Laboratory data

composition	static permittivity (measured)
Pb3MgNb2O9 (ceramic, perovskite, relaxor, under 5 MV/m bias field, along polarisation direction)	3000
Pb0.6Ca0.4ZrO3 (ceramic, at 3 GHz)	94
PbTiO3 (tetragonal perovskite, approximate, 298 K)	100
CdS (hexagonal, 298 K)	9.1
CaTiO3 (ceramic, sintered with 1-2% ZrO2 addition, high-frequency capacitor ceramic)	150
PbSO4 (anglesite, along c)	27.3
CaBi6Nb2Ti3O21 (film, CaBi2Nb2O9-Bi4Ti3O12 intergrowth, approximate, (200)/(020)-textured 200 nm film)	390
BaTi0.92Ga0.08O2.96 (P63/mmc, ceramic, 6H hexagonal, at microwave frequency, processed in oxygen)	74
Sr2P2O7 (ceramic, α, at microwave frequency)	7.1
Al2O3 (film, anodized film, typical value)	8.5
CaTi0.5Al0.25Nb0.25O3 (ceramic, at microwave frequency)	48
Ba3NiTa2O9 (ceramic, perovskite, at 7 GHz)	23
BaTiO3 (ceramic, piezoelectric ceramic)	1350
RbTiOPO4 (at 100 kHz, along c)	18
CaFeSi2O6 (C2/c, hedenbergite, diopside type)	8.99
TiO2 (film, MOD film on Si annealed at 700 C, maximum value, thin interfacial SiO2 present)	76
Al2O3 (sapphire, microwave frequencies, about 10 GHz, in the basal plane)	9.4
PbZn0.3067Nb0.6133Ti0.08O3 (along [001])	4200
Ba3La4Ti6O21 (ceramic, microwave frequency)	63
CaTiO3 (at 1 kHz, 298 K)	167.7
PbZr0.53Ti0.47O3 (film, perovskite, 0.25 um sol-gel film on Pt, 111 preferred orientation, dissipation factor 0.17)	800
GaSe (in the basal plane)	10.6
K0.5Na0.5NbO3 (ceramic, at 1 kHz, 96.2% dense)	402
InN (P63mc, wurtzite)	10.5
K0.8Na0.2NbO3 (orthorhombic, unclamped, poled along [001]C, multidomain, along c, 298 K)	313
BaSnO3 (ceramic)	20
Ge (representative value, very low audio frequency, 298 K)	16
Bi4Ti2.975W0.025O12.025 (at 1 kHz, 0.2 wt% Cr2O3 added)	178
SrSO4 (celestine, at about 100 MHz, along a)	7.9
Sm2Ba0.75Sr0.25ZnO5 (ceramic, at microwave frequency)	24.3
As2Se3 (along a)	13.9
Al2O3 (ceramic, at 1 MHz, substrate ceramic)	10